Reported measurements

Experiments find that TiO2 (P42/mnm, rutile) has a melting point of 2130 K.